Experimental results

InSb (to beta-Sn-type structure) by measurement -> transition pressure 23 kbar
TlI (yellow orthorhombic, to cubic CsCl type) by measurement -> transition pressure 4.7 kbar
InSb (F-43m, zincblende, to body-centered tetragonal) by measurement -> transition pressure 23 kbar
CeAs (Fm-3m, B1, to B2 structure, midpoint of hysteresis) by measurement -> transition pressure 140 kbar
BaTiO3 (tetragonal, to cubic, approximate, 298 K) by measurement -> transition pressure 20 kbar
Co2SiO4 (Pnma, olivine (α), to spinel (γ), approximate, 1273 K) by measurement -> transition pressure 70 kbar
P (R-3m, black, rhombohedral A7, to cubic black phosphorus, reversible) by measurement -> transition pressure 111 kbar
RbCl (Fm-3m, NaCl structure, to CsCl structure (Pm3m)) by measurement -> transition pressure 5.2 kbar
Yb (bcc, to hcp, approximate, 300 K) by measurement -> transition pressure 300 kbar
KCl (Fm-3m, rock salt, to CsCl structure, 298 K) by measurement -> transition pressure 19.6 kbar
NH4I (298 K) by measurement -> transition pressure 0.5 kbar
N2 (α, to tetragonal gamma phase, approximate, low temperature) by measurement -> transition pressure 3.5 kbar
CaF2 (Fm-3m, fluorite, to alpha-PbCl2 structure) by measurement -> transition pressure 80 kbar
Si (Fd-3m, diamond, to white tin structure, 293 K) by measurement -> transition pressure 120 kbar
Ba (II, to phase III; pressure-scale fixed point) by measurement -> transition pressure 120 kbar
KB5O8(H2O)4 (second transition, from the high-pressure phase formed at 3.5 kbar) by measurement -> transition pressure 19.9 kbar
Fe2SiO4 (Pnma, olivine (α), to spinel (γ), approximate, 1273 K) by measurement -> transition pressure 60 kbar
SrB2O4 (I (orthorhombic), to phase III, orthorhombic; treatment at 600 C, 873 K) by measurement -> transition pressure 8 kbar
CaCO3 (R-3c, calcite, to aragonite, 473 K) by measurement -> transition pressure 5 kbar
Li2MoO4 (phenacite, to spinel structure, 673 K) by measurement -> transition pressure 10 kbar
KI (Fm-3m, B1 (NaCl type), to B2 (CsCl type), 296 K) by measurement -> transition pressure 17.8 kbar
BaF2 (Fm-3m, fluorite, to orthorhombic alpha-PbCl2 structure, 298 K) by measurement -> transition pressure 23 kbar
Si (shock stress, first transition, along [111]) by measurement -> transition pressure 101 kbar
GaAs (to orthorhombic structure, preliminary result) by measurement -> transition pressure 170 kbar
Sn (I41/amd, A5, to deformed A2, above 300 C) by measurement -> transition pressure 35 kbar
Bi (shock-induced, T is initial temperature, 245 K) by measurement -> transition pressure 31.3 kbar
HgSe (F-43m, zincblende, to cinnabar structure) by measurement -> transition pressure 7 kbar
Te (P3121, α (trigonal), to β phase of unsolved structure, 298 K) by measurement -> transition pressure 40 kbar
Hg (β, body-centered tetragonal, to orthorhombic γ, 298 K) by measurement -> transition pressure 120 kbar
Cs (6s-5d electronic transition) by measurement -> transition pressure 42 kbar
Pb (Fm-3m, fcc, to hcp, 298 K) by measurement -> transition pressure 130 kbar
Pr (valence transition with 19% volume collapse, 300 K) by measurement -> transition pressure 212 kbar